Measured properties

formula, source, refractive index
"Ca(UO2)2(AsO4)2(H2O) (at 589 nm, sample heated at 110 degrees, along c)", measured, 1.615
"BeAl2O4 (at 750 nm, chrysoberyl, Cr-doped (alexandrite), along b)", measured, 1.7421
BaBr2 (single value), measured, 1.75
"AgGaS2 (I-42d, at 10600 nm, chalcopyrite, along c)", measured, 2.293
"MgSiO3 (at 589 nm, enstatite, single listed index)", measured, 1.65
"TeO2 (orthorhombic (tellurite), greatest principal value)", measured, 2.35
"Cs6Te(MoO4)6(H2O)7 (at 589 nm, least principal value)", measured, 1.709
AgCl (at 5000 nm), measured, 1.9975
"Na2H2P2O7(H2O)6 (at 671 nm, middle principal value)", measured, 1.4616
MgAl2O4, measured, 1.72
"HIO3 (α, middle principal value)", measured, 1.9273
"K1.2Li0.8Nb2O6 (at 633 nm, tetragonal (4mm), along c)", measured, 2.163
"NaCa3(UO2)(CO3)3(SO4)F(H2O)10 (at 589 nm, schroeckingerite, along c)", measured, 1.489
"Cs2Zn(SO4)2(H2O)6 (at 434 nm, greatest principal value)", measured, 1.5199
"Mg0.6Fe1.4SiO4 (Pnma, at 589 nm, olivine, middle principal value)", measured, 1.8
"KAlSi3O8 (at 589 nm, orthoclase, monoclinic, middle principal value)", measured, 1.524
"Be3Al2Si6O18 (at 589 nm, beryl, synthetic emerald, Cr-doped, along c)", measured, 1.56
"As30S70 (amorphous, at 1550 nm, bulk glass, analysed As:S 29.9:70.1)", measured, 2.278
Cr (at 546 nm), measured, 2.51
"NaGe3AlO8 (at 589 nm, middle principal value)", measured, 1.61
"CaCO3 (R-3c, at 546.1 nm, calcite, along c, 291 K)", measured, 1.4879
Si (at 5000 nm), measured, 3.426
"Ca2MgSi2O7 (P-421m, at 589 nm, akermanite, in the basal plane)", measured, 1.631
ZrO2 (film), measured, 1.93